Measured properties

## Ni (polycrystal, wrought)
Experimental results
Young's modulus: 205.94 GPa

## GeO2 (amorphous, vitreous, 298 K)
Experimental results
Young's modulus: 43.3 GPa